In the laboratory, ZnSe (with Ge) shows a size of the valence band offset of 1.44 eV.
According to lab measurements, InP (with In0.53Ga0.47As, In0.53Ga0.47As's edge is higher, 298 K) has a size of the valence band offset of 0.37 eV.
According to lab measurements, ZnTe (with HgTe) has a size of the valence band offset of 0.25 eV.
According to lab measurements, Si (thermally grown non-crystalline SiO2 on crystalline Si, with SiO2, Si's edge is higher) has a size of the valence band offset of 4.5 eV.